Reported measurements

Task: give the experimental result for Li (quasi-isotropic, 298 K).
Answer: Young's modulus 9.21 GPa

Q: What Young's modulus has been measured for Si (along [111])?
A: 190 GPa.

Task: give the experimental result for Al2O3 (R-3c, alpha, ruby, 0.75% Cr2O3, 1473 K).
Answer: Young's modulus 300 GPa

Task: give the experimental result for Si (Fd-3m, diamond, along [100], 298 K).
Answer: Young's modulus 130 GPa

Q: What Young's modulus has been measured for Rh (Fm-3m, A1)?
A: 378.93 GPa.

Task: give the experimental result for Cd (293 K).
Answer: Young's modulus 68.6 GPa

Task: give the experimental result for Al (representative value).
Answer: Young's modulus 70 GPa

Q: What Young's modulus has been measured for Cu (pure, annealed)?
A: 124 GPa.

Q: What Young's modulus has been measured for Al (polycrystal, 4.2 K)?
A: 78 GPa.

Q: What Young's modulus has been measured for W0.951Re0.049 (polycrystal, bcc, as wrought, 293 K)?
A: 411 GPa.

Q: What Young's modulus has been measured for Cu (polycrystal, commercially pure C11000, 422 K)?
A: 106 GPa.

Q: What Young's modulus has been measured for Pt (polycrystal, hard drawn, 50% cold work, 293 K)?
A: 156 GPa.

Task: give the experimental result for SiO2 (amorphous, fused silica, nanoindentation).
Answer: Young's modulus 69 GPa

Task: give the experimental result for Al (polycrystal, typical macroscopic value).
Answer: Young's modulus 70 GPa

Task: give the experimental result for Te (hexagonal).
Answer: Young's modulus 43 GPa

Q: What Young's modulus has been measured for Ni3Sn4?
A: 136 GPa.